Experimental results

SiO2 (amorphous, at 10000 nm, vitreous silica) | experimental | refractive index 2.6
Ag (film, at 546 nm) | experimental | refractive index 0.17
FeSO4(H2O)7 (at 589 nm) | experimental | refractive index 1.5
Pb4(CO3)2SO4(OH)2 (at 589 nm, middle principal value) | experimental | refractive index 2
Ca(PO3)2 (at 589 nm, β, middle principal value) | experimental | refractive index 1.6
TiO2 (P42/mnm, at 589 nm, rutile, synthetic, along c) | experimental | refractive index 2.9
W (at 413.3 nm) | experimental | refractive index 3.4
Al2(SO4)3(H2O)16 (at 589 nm, alunogen, greatest principal value, 298 K) | experimental | refractive index 1.5
KH2PO4 (visible, at 590 or 630 nm, in the basal plane) | experimental | refractive index 1.5
TlBr0.42I0.58 (at 10000 nm, KRS-5, 298 K) | experimental | refractive index 2.4
NH4Ga(SO4)2(H2O)12 (at 486.1 nm, alum) | experimental | refractive index 1.5
Mg(OH)2 (at 589 nm, brucite, anisotropic crystal) | experimental | refractive index 1.6